Experimental results

compound & method & hardness [GPa] \\
\hline
Nb2O5 (film, dual ion beam sputtered, after annealing) & experiment & 7.4 \\
Mn3N2 (bulk sample made at high pressure and temperature) & experiment & 9.9 \\